## BaBi0.30(CoTi)1.2Fe9.30O19 (ceramic, M-type hexaferrite, at 10 MHz, sintered at 900 C, 298 K)
Lab-measured results
static permittivity: 17

## KTaO3 (298 K)
Lab-measured results
static permittivity: 239